By experiment, one obtains for CsI (hypersonic, angular frequency about 2pi x 10^9 /s, along [111]) a longitudinal speed of sound of 2.132 km/s.
Measurements on Al2O3 yield a longitudinal speed of sound of 11.1 km/s.
By experiment, one obtains for Ag (298 K) a longitudinal speed of sound of 3.636 km/s.
By experiment, one obtains for CsBr (Pm-3m, CsCl type, Hill average of single-crystal constants, 286 K) a longitudinal speed of sound of 2.491 km/s.
Measurements on Ni (298 K) yield a longitudinal speed of sound of 5.81 km/s.
By experiment, one obtains for RbCl (Fm-3m, polycrystal, B1) a longitudinal speed of sound of 3.09 km/s.
Measurements on Si3N4 (P63/m, ceramic, β, textured, hot-pressed with 2.5% MgO, along perpendicular to hot-pressing axis) yield a longitudinal speed of sound of 11.373 km/s.
By experiment, one obtains for Mg1.84Fe0.16SiO4 (298 K) a longitudinal speed of sound of 8.42 km/s.